Reported measurements

compound	static permittivity (experimental)
BaFeF4 (at 100 MHz, along a, 298 K)	11
Ba0.54Sr0.46Nb2O6 (doped with 0.5 wt% Tm2O3, along c, 298 K)	670
Ba3.948Sr0.252Sm9.2Ti18O54 (ceramic, microwave frequency)	80
PbZr0.52Ti0.48O3 (film, RF diode sputtered film)	751
Ca4.36Zn0.64Nb2TiO12 (ceramic, at microwave frequency)	43
ZnTe (unclamped, 298 K)	10
Al2O3 (R-3c, sapphire, microwave substrate value, along c)	12
HfO2 (film, MOCVD polycrystalline film, mainly monoclinic with second phase, 100 kHz-1 MHz)	20
PbYb0.25Nb0.25Ti0.5O3 (film, perovskite, epitaxial (111) film, along [111])	1300
Al2O3 (ceramic, commercial alumina substrate, microwave frequencies)	9.8
BN (hexagonal (h-BN))	5.5
Al2O3 (α, at 10 kHz, in the basal plane, 298 K)	9.4
Ba2TiSi2O8 (fresnoite, tetragonal, constant stress, along c)	11
BaTiO3 (constant stress, [111]-poled, engineered domains, domain size 14 um, along [111])	1960
BaTiO3 (tetragonal, unclamped, in the basal plane)	4400
Al2O3 (ceramic, 99.6% Al2O3 substrate, at 1 MHz)	9.9
PbO (P4/nmm, α-PbO litharge, tetragonal)	32
Al2O3 (sapphire, anisotropic, one of two principal values)	12
GdFeO3 (orthoferrite, at 606 GHz, along b, 300 K)	24
MnS (γ)	8.2
GaSb (F-43m, zincblende, low frequency)	16
Ba0.2Sr0.8La4Ti4O15 (ceramic, microwave frequency)	46
BaSr4Ta4O15 (ceramic, at 5.34 GHz)	32
LiNbO3 (constant strain, in the basal plane)	43
CaNb2O6 (component eps11, at 5-500 kHz, along a, 298 K)	23
LiTaO3 (trigonal, small-signal, approximate, along c, 298 K)	40
KI	4.9
CaO	12
C (diamond, at 300 GHz, partly sample-dependent)	5.8
HfO2 (film, approximate value)	24
Bi6Zn2Nb4O21 (C2/c, β, monoclinic zirconolite, at 1 MHz, approximate)	80
SbSI (along polar axis, clamped (constant strain), approximate, along c, 273 K)	550